Cu57Zr43 (amorphous, metallic glass) | measured | Young's modulus 74 GPa
Ag (fcc) | measured | Young's modulus 83 GPa
Al2O3 (ceramic, 99.8% Al2O3, bulk density 3.96 g/cm3) | measured | Young's modulus 380 GPa
C (diamond, 298 K) | measured | Young's modulus 1040 GPa
Pt0.678Rh0.322 (20% Rh, taken as weight percent) | measured | Young's modulus 215 GPa
Ni (drawn) | measured | Young's modulus 207 GPa
Pr (low reliability) | measured | Young's modulus 35 GPa
WSi2 | measured | Young's modulus 468 GPa
MgCaSrYbZn (amorphous) | measured | Young's modulus 23 GPa
Co (973 K) | measured | Young's modulus 167 GPa
SiC | measured | Young's modulus 501 GPa
Cu (rolled) | measured | Young's modulus 107 GPa
Ag (annealed, 473 K) | measured | Young's modulus 63 GPa
Ca3Co4O9 (ceramic, PA-SPS sintered) | measured | Young's modulus 87 GPa
Au (polycrystal, annealed) | measured | Young's modulus 74 GPa
ZnO (P63mc, wurtzite, average computed from measured stiffnesses) | measured | Young's modulus 115 GPa
B4C (ceramic, commercial ceramic, density 2.51 g/cm3) | measured | Young's modulus 440 GPa
B4C (ceramic, technical ceramic) | measured | Young's modulus 450 GPa
AlN (whisker) | measured | Young's modulus 335 GPa
Al23O27N5 (Fd-3m, ceramic, γ-AlON, spinel) | measured | Young's modulus 323 GPa
ZnS (hexagonal) | measured | Young's modulus 76 GPa
ZrO2 (273 to 1473 K) | measured | Young's modulus 140 GPa
Ti3SiC2 | measured | Young's modulus 325 GPa
UB4 (P4/mbm, ThB4 type) | measured | Young's modulus 440 GPa
Au (fcc) | measured | Young's modulus 74 GPa
Ni76P24 (amorphous, film, in-plane, in the basal plane) | measured | Young's modulus 95 GPa
Fe72Cr8P13C7 (amorphous) | measured | Young's modulus 93 GPa
Ta (polycrystal, 93 K) | measured | Young's modulus 193 GPa
W (773 K) | measured | Young's modulus 379 GPa
BaTiO3 (ceramic, poled, typical value) | measured | Young's modulus 105 GPa
C (monolayer, graphene, effective value, approximate, in the basal plane) | measured | Young's modulus 1000 GPa
Ti (typical value) | measured | Young's modulus 120 GPa